Reported measurements

As measured, NaAlSi3O8 (low albite, triclinic; x2 parallel to b, x1 perpendicular to b and c) is found to have an elastic constant C15 of -2.4 GPa.

As measured, Ca0.591Na0.409Mg0.591Al0.409Si2O6 (omphacite, hydrous, about 710 ppm water) is found to have an elastic constant C15 of 8 GPa.

KAlSi3O8 (microcline, 298 K) was studied experimentally, and its elastic constant C15 equals -0.2 GPa.